Values from experiment

Measurements on Al2O3 (Al 2p, surface layer on corroded Cu-Ni-Al alloy, for Al) yield a core-level binding energy of 75.89 eV.